formula & method & density [g/cm³] \\
\hline
Ti (polycrystal, commercially pure grade TA2) & experiment & 4.5 \\
Na8(AlO2)8(SiO2)16(H2O)24 (gmelinite) & experiment & 2 \\
Fe2SiO4 (fayalite, specific gravity) & experiment & 4.3 \\
MnO2 (P42/mnm, polianite (rutile type)) & experiment & 5 \\